Measured properties

composition, source, band gap [eV]
"ZnO (P63mc, wurtzite, direct, low temperature)", experimental, 3.44
"C (Fd-3m, diamond, approximate value)", experimental, 5.6
ZnS (direct), experimental, 3.91
"CdIn2Se4 (α, indirect, unpolarized, photoconductivity, 83 K)", experimental, 1.61
CdS (direct), experimental, 2.47
"GaAs (direct, 0 K)", experimental, 1.52
Al0.53In0.47P (indirect), experimental, 2.4
Bi2S3, experimental, 1.27